Reported measurements

composition	linear thermal expansion coefficient (lab-measured) [10⁻⁶/K]
FeS (pyrrhotite, along c, 298 K)	0.6
ZrC (Fm-3m, rock salt)	6.82
Si3N4 (ceramic, 298 K)	2.2
BeO (polycrystal, approximate mean value, 298 to 1273 K)	10
As2S3 (amorphous)	30
In (300 K)	32.5
Al2O3 (hexagonal, along c)	5.3
KIO4 (I41/a, powder, scheelite, in the basal plane, 303 K)	25.35
Al6Si2O13 (mullite, sintered mullite, along c)	5.8
Mo	5.36
SiO2 (tridymite, strongly stacking-disordered tridymite M, untreated, mean over axes, 573 to 733 K)	4
NbC (mean coefficient)	6.6
Sc (P63/mmc, α, hcp, along c)	15.2
CuBr (293 to 423 K)	19
CsBr (cubic)	48
LiAlO2	12